Reported measurements

Q: What size of the conduction band offset has been measured for Si (thermally oxidised Si; varies about 0.2 eV with oxidation and orientation, with SiO2, SiO2's edge is higher)?
A: 3.3 eV.

Task: give the experimental result for Ge (n-Ge on p-Si heterojunction, with Si, 298 K).
Answer: size of the conduction band offset 0.222 eV

Q: What size of the conduction band offset has been measured for HfO2 (PEALD HfO2, with GaN, HfO2's edge is higher)?
A: 0.9 eV.

Q: What size of the conduction band offset has been measured for Al2O3 (film, ALD film, with GaN, Al2O3's edge is higher)?
A: 2.1 eV.

Task: give the experimental result for La2O3 (film, MBE film, with GaN, La2O3's edge is higher).
Answer: size of the conduction band offset 0.9 eV

Task: give the experimental result for GaN ((0001) face, sputtered polycrystalline ZnO on GaN(0001), type II, with ZnO).
Answer: size of the conduction band offset 0.53 eV

Q: What size of the conduction band offset has been measured for InN (derived from XPS valence band offset, type-I, with AlN, AlN's edge is higher)?
A: 4 eV.

Task: give the experimental result for CuInSe2 (amorphous Ge on fractured CuInSe2, staggered gaps, with Ge).
Answer: size of the conduction band offset 0.25 eV

Task: give the experimental result for InP (with In0.53Ga0.47As, InP's edge is higher).
Answer: size of the conduction band offset 0.25 eV

Q: What size of the conduction band offset has been measured for Si3N4 (amorphous, film, approximate, with Si, Si3N4's edge is higher)?
A: 2 eV.

Q: What size of the conduction band offset has been measured for Si (polycrystal, n-type polysilicon to thermal gate oxide, with SiO2, SiO2's edge is higher)?
A: 3.2 eV.

Q: What size of the conduction band offset has been measured for HfO2 (film, ALD film, with GaN, HfO2's edge is higher)?
A: 1.5 eV.

Task: give the experimental result for CaF2 (film, (111) face, with Si, CaF2's edge is higher).
Answer: size of the conduction band offset 2.3 eV

Q: What size of the conduction band offset has been measured for Si3N4 (film, MBE film, with GaN, Si3N4's edge is higher)?
A: 2.5 eV.

Task: give the experimental result for Si (with SiO2, SiO2's edge is higher).
Answer: size of the conduction band offset 3.2 eV

Task: give the experimental result for Al2O3 (SiC is the 4H polytype, with SiC, Al2O3's edge is higher).
Answer: size of the conduction band offset 1.7 eV

Task: give the experimental result for CdTe (average of several measurements, with HgTe, CdTe's edge is higher).
Answer: size of the conduction band offset 1.16 eV

Task: give the experimental result for ZrO2 (with Ge).
Answer: size of the conduction band offset 1.76 eV

Q: What size of the conduction band offset has been measured for SiO2 (amorphous, film, thermal oxide on silicon, electron injection barrier, with Si, SiO2's edge is higher)?
A: 3.1 eV.

Task: give the experimental result for Lu2O3 (amorphous, film, about 1 nm interfacial silicon oxide, with Si, Lu2O3's edge is higher).
Answer: size of the conduction band offset 2.1 eV

Task: give the experimental result for GaAs ((001) face, SrTiO3 on GaAs(001), with SrTiO3).
Answer: size of the conduction band offset 0.6 eV

Task: give the experimental result for Si (thermal oxide, barrier from Si to oxide conduction band, with SiO2, SiO2's edge is higher).
Answer: size of the conduction band offset 2.9 eV

Task: give the experimental result for Si0.75Ge0.25 (film, strained, on unstrained Si (y = 0), error 60 meV, with Si).
Answer: size of the conduction band offset 0 eV

Q: What size of the conduction band offset has been measured for GaAs (with Al0.45Ga0.55As, Al0.45Ga0.55As's edge is higher)?
A: 0.35 eV.

Q: What size of the conduction band offset has been measured for InN (InN film on beta-Ga2O3, derived from valence offset with InN gap taken as 0.7 eV, with Ga2O3, Ga2O3's edge is higher)?
A: 3.35 eV.

Q: What size of the conduction band offset has been measured for SiO2 (amorphous, approximate, with Si, SiO2's edge is higher)?
A: 3 eV.

Q: What size of the conduction band offset has been measured for In0.15Ga0.85As (film, pseudomorphic strained InGaAs layer on GaAs substrate, approximate, with GaAs, GaAs's edge is higher)?
A: 0.15 eV.

Q: What size of the conduction band offset has been measured for Ge ((110) face, with GaAs, GaAs's edge is higher)?
A: 0.39 eV.

Q: What size of the conduction band offset has been measured for InAs (at the Gamma point, strained InAs well on AlSb, with AlSb, AlSb's edge is higher)?
A: 2 eV.

Q: What size of the conduction band offset has been measured for GaAs (with Ga2O3)?
A: 0.9 eV.

Q: What size of the conduction band offset has been measured for GaAs ((100) face, GaAs on InAs(100), with InAs)?
A: 0.9 eV.

Task: give the experimental result for Ga2O3 (polycrystal, polycrystalline Ga2O3, by oxidation, with GaN, Ga2O3's edge is higher).
Answer: size of the conduction band offset 0.1 eV